| composition | linear thermal expansion coefficient [10⁻⁶/K], lab-measured |
|---|---|
| Cu (373 K) | 17.4 |
| Nb (mean up to 100 C) | 7.2 |
| MgO (ceramic, porosity 0-5%, 293 to 1255 K) | 13.5 |
| LiTaO3 (in the basal plane, 300 K) | 12 |
| Ti (hcp) | 8.6 |
| BN (ceramic, hot-pressed, parallel orientation, 298 to 973 K) | 0.89 |
| Al2O3 (ceramic, 99.7% alumina, bulk density 3.88 g/cm3, 373 to 973 K) | 8 |
| AgCuSe (orthorhombic, average over axes, 295 to 373 K) | 29.81 |